Reported measurements

In the laboratory, FeS2 (Pa-3, pyrite, relative to metallic iron, for Fe, 298 K) shows an isomer shift of 0.33 mm/s.

In the laboratory, XeF4 (solid, relative to xenon clathrate, for Xe, 4.2 K) shows an isomer shift of 0.4 mm/s.